Ni50Ga42Ge8 (P213, B20) | measured | unit cell a = 4.64 Å
ZrSe3 (monoclinic, ZrSe3 type) | measured | unit cell a = 5.41 Å, b = 3.77 Å, c = 9.45 Å